Experimental results

When AlAs (F-43m, zincblende, 300 K) is measured, the smallest direct gap is 3.1 eV.
Researchers measured Si (approximate, transition at zone centre, electromodulation reflectance, 298 K) and found that its smallest direct gap is 3.4 eV.